Values from experiment

Gd3Ga5O12 (Ia-3d, garnet) | experimental | Young's modulus 225 GPa
TiSi2 (293 K) | experimental | Young's modulus 258.9 GPa
Mg2Al4Si5O18 (ceramic, cordierite) | experimental | Young's modulus 100 GPa
Al (polycrystal, cast, 99% Al) | experimental | Young's modulus 68.9 GPa
Mo (approximate value, 298 K) | experimental | Young's modulus 320 GPa
Be (bulk value, commercial purity, 298 K) | experimental | Young's modulus 310 GPa
CsCl (polycrystal, cubic, 293 K) | experimental | Young's modulus 25 GPa
Al (Fm-3m, fcc, 293 K) | experimental | Young's modulus 72 GPa
BeO (polycrystal, 298 K) | experimental | Young's modulus 389.9 GPa
Ag (Fm-3m, fcc) | experimental | Young's modulus 90 GPa
Be (fiber) | experimental | Young's modulus 320 GPa
C (monolayer, graphene, pristine, defect-free, approximate value, in the basal plane) | experimental | Young's modulus 1100 GPa